As measured, Al (commercially pure) is found to have a Young's modulus of 70 GPa.
As measured, Ti3SiC2 (P63/mmc) is found to have a Young's modulus of 339 GPa.
Be (hcp, in the basal plane) was studied experimentally, and its Young's modulus equals 266 GPa.
Zr (P63/mmc, polycrystal, hcp, commercially pure grade 702, may contain Hf) was studied experimentally, and its Young's modulus equals 99 GPa.
Ti (α, hcp) was studied experimentally, and its Young's modulus equals 111 GPa.
As measured, Zr is found to have a Young's modulus of 92.1 GPa.
Si (boron-doped) was studied experimentally, and its Young's modulus equals 170 GPa.
As measured, Fe (bcc, maximum over crystal directions) is found to have a Young's modulus of 272.7 GPa.
As measured, Ag (fcc) is found to have a Young's modulus of 82 GPa.
Cd (angle as printed, along 90°) was studied experimentally, and its Young's modulus equals 81.34 GPa.
As measured, SiC (ceramic, hot pressed, 1673 K) is found to have a Young's modulus of 380 GPa.
As measured, C (film, diamond, nanocrystalline) is found to have a Young's modulus of 967 GPa.
MoSi2 (ceramic, 0-5% porosity, 294 K) was studied experimentally, and its Young's modulus equals 345 GPa.
As measured, Mg (P63/mmc, hcp, 298 K) is found to have a Young's modulus of 45.5 GPa.
As measured, MoSi2 (I4/mmm, C11b) is found to have a Young's modulus of 407 GPa.
As measured, TiO2 (amorphous, film, reactive ion plated, 286 nm thick, 180 C substrate) is found to have a Young's modulus of 147 GPa.